Experimental results

Experiments find that Si (effective, P-doped 1e20 cm-3, for Co, 973 K) has a diffusion coefficient of 2e-09 cm²/s.